Laboratory data

SiO2 (quartz, right-handed quartz, class 32) by measurement -> piezoelectric coefficient d12 2.3 pC/N